Values from experiment

| formula | diffusion prefactor D0 [cm²/s], experimental |
|---|---|
| Ag (for Ag) | 0.8 |
| CaSiO3 (high-temperature modification (α), for Ca) | 70000 |
| Cu (for Cu, 1133 to 1243 K) | 0.6 |
| CaTiSiO5 (titanite, for Pb) | 1.1 |
| NiO (oxygen pressure 1 atm, for Fe, 1334 to 1514 K) | 6.74e-07 |
| Fe (Fm-3m, γ, for C) | 0.738 |
| KCl (converted from measured mobility by Einstein relation, for Au) | 11 |
| Cu (for Au, 633 to 1350 K) | 0.243 |
| Al (chemical diffusion, dilute, for Li, 690 to 870 K) | 4.5 |
| KCl (Bi2+ diffusant, for Bi, 673 to 947 K) | 0.0056 |
| Fe0.851Ni0.149 (polycrystal, for Fe, 1258 to 1578 K) | 2.13 |
| Ti (P63/mmc, α (hcp), for C) | 5.06 |
| Au (for Au, 1123 to 1323 K) | 0.107 |
| Be (polycrystal, tritium tracer, arc-cast, for H, 473 to 1223 K) | 3e-07 |
| Ag (polycrystal, for Te, 1043 to 1213 K) | 0.47 |
| Al0.10Fe0.90 (polycrystal, α, paramagnetic state, for Fe, 1156 to 1450 K) | 0.02 |
| Fe (for Au, 1073 to 1173 K) | 31 |
| Si (vacancy mechanism, for As) | 22.9 |
| GaSb (F-43m, zinc blende, for Te, 593 to 923 K) | 0.00038 |
| SrF2 (for Sr, 1273 to 1473 K) | 10900 |
| GeO2 (amorphous, vitreous, for Ne) | 5.6e-06 |
| CaSiO3 (α, for Ca) | 74000 |
| NaAl11O17 (ceramic, β-alumina, hot-pressed polycrystal, for Na) | 0.0002 |
| Ti (β, for H, 1173 to 1293 K) | 0.00195 |
| Zr (α, for Zn, 1002 to 1114 K) | 1.65 |
| Fe (Im-3m, α, bcc, paramagnetic range, for W) | 0.29 |
| Fe (dilute, paramagnetic range below 911 C, for C, 1033 to 1184 K) | 0.0784 |
| CdTe (effective diffusion coefficient, for In) | 0.00033 |
| Er (for Er, along c, 1479 to 1684 K) | 3.71 |
| Ag (for Tl) | 0.15 |
| Cr0.111Fe0.259Ni0.630 (polycrystal, for Fe, 1286 to 1536 K) | 1.1 |
| Ge (for As, 853 to 1173 K) | 1.5 |